Laboratory data

KNbO3 (at 1064 nm, d15) by measurement -> second-harmonic coefficient 12.5 pm/V
NH4H2PO4 (at 1064 nm, tetragonal, class -42m, d36) by measurement -> second-harmonic coefficient 0.53 pm/V
KNbO3 (at 1064 nm, d33, sign disputed) by measurement -> second-harmonic coefficient -19.6 pm/V
RbTiOPO4 (at 1064 nm, d32, absolute value) by measurement -> second-harmonic coefficient 4.1 pm/V
ZnO (at 1058.2 nm, chi(2)zxx, equal to 2 d31) by measurement -> second-harmonic coefficient 4.2 pm/V
NH4H2PO4 (at 1058.2 nm, d36) by measurement -> second-harmonic coefficient 0.558 pm/V
KH2PO4 (at 1058.2 nm, chi(2)xyz, equal to 2 d14) by measurement -> second-harmonic coefficient 0.98 pm/V
LiNbO3 (R3c, d33, congruent composition) by measurement -> second-harmonic coefficient -27.2 pm/V